In the laboratory, AlSb (F-43m, zinc blende, for Cu, 423 to 773 K) shows a diffusion prefactor D0 of 0.0035 cm²/s.
In the laboratory, Cu (fcc, for H, 720 to 1200 K) shows a diffusion prefactor D0 of 0.01131 cm²/s.
In the laboratory, Cu0.855Sn0.145 (β, intrinsic diffusion coefficient, for Cu, 874 to 993 K) shows a diffusion prefactor D0 of 0.258 cm²/s.
In the laboratory, Co0.9Ni0.1 (chemical interdiffusion, for Ni, 1153 to 1573 K) shows a diffusion prefactor D0 of 1.76 cm²/s.
According to lab measurements, Si (for B, 973 to 1473 K) has a diffusion prefactor D0 of 5.1 cm²/s.
In the laboratory, Fe (polycrystal, γ, for Cr, 1223 to 1673 K) shows a diffusion prefactor D0 of 10.8 cm²/s.
In the laboratory, Ti (high-energy term of two listed, for Cr, 1223 to 1873 K) shows a diffusion prefactor D0 of 4.9 cm²/s.
In the laboratory, Ni0.8097Mn0.18Mo0.0103 (for Mn) shows a diffusion prefactor D0 of 9.23 cm²/s.
According to lab measurements, Si (for Li) has a diffusion prefactor D0 of 0.0094 cm²/s.
According to lab measurements, Mo (polycrystal, for C, 1373 to 1473 K) has a diffusion prefactor D0 of 0.00028 cm²/s.
According to lab measurements, Tl (Im-3m, bcc, for Ag) has a diffusion prefactor D0 of 0.042 cm²/s.
According to lab measurements, PbO (for Pb) has a diffusion prefactor D0 of 100000 cm²/s.
According to lab measurements, C (graphite, for Ag, in the basal plane, 1023 to 1323 K) has a diffusion prefactor D0 of 9280 cm²/s.
According to lab measurements, Ca0.67Na0.33Al1.67Si2.33O8 (plagioclase, in air, for Nd, along perpendicular to [010]) has a diffusion prefactor D0 of 240 cm²/s.
In the laboratory, Si (intrinsic, for Sb) shows a diffusion prefactor D0 of 15 cm²/s.
In the laboratory, InAs (F-43m, zinc blende, for Zn, 873 to 1173 K) shows a diffusion prefactor D0 of 0.00311 cm²/s.
According to lab measurements, Co (β, for Co, 1045 to 1321 K) has a diffusion prefactor D0 of 0.5 cm²/s.
According to lab measurements, NaCl (low impurity concentration limit, for Zn, 863 to 1073 K) has a diffusion prefactor D0 of 0.02 cm²/s.
According to lab measurements, Al0.98Mg0.02 (interdiffusion, for Mg, 690 to 818 K) has a diffusion prefactor D0 of 0.61 cm²/s.
In the laboratory, Ge (for Al, 827 to 1178 K) shows a diffusion prefactor D0 of 1000 cm²/s.
According to lab measurements, Cu (for Ga, 1153 to 1353 K) has a diffusion prefactor D0 of 0.523 cm²/s.
According to lab measurements, Fe (α, for H) has a diffusion prefactor D0 of 0.00115 cm²/s.
In the laboratory, Al2Fe (polycrystal, for Al, 793 to 903 K) shows a diffusion prefactor D0 of 3990 cm²/s.
According to lab measurements, Si (for Li, 373 to 1073 K) has a diffusion prefactor D0 of 0.0094 cm²/s.
In the laboratory, Fe (γ, for Fe) shows a diffusion prefactor D0 of 0.58 cm²/s.
According to lab measurements, Sn (tetragonal, for Au, along a) has a diffusion prefactor D0 of 0.16 cm²/s.
According to lab measurements, U (β, tetragonal, for U, 973 to 1028 K) has a diffusion prefactor D0 of 0.0135 cm²/s.
In the laboratory, SiO2 (amorphous, fused silica, network diffusion, for O) shows a diffusion prefactor D0 of 0.012 cm²/s.
In the laboratory, Ge (for Ga, 1000 to 1200 K) shows a diffusion prefactor D0 of 20 cm²/s.
According to lab measurements, Zr0.986Sn0.014 (β, 1.8 wt% Sn, N solid solution range, for N, 1438 to 1913 K) has a diffusion prefactor D0 of 0.011 cm²/s.
According to lab measurements, Cd (for In, along c, 433 to 573 K) has a diffusion prefactor D0 of 0.101 cm²/s.
According to lab measurements, Al (for Au, 642 to 928 K) has a diffusion prefactor D0 of 0.13 cm²/s.